Experiment gives RbZn(HSeO3)2Cl a monoclinic angle β of 103.61 °.

Experiments find that KY(WO4)2 (monoclinic, I2/c setting) has a monoclinic angle β of 94 °.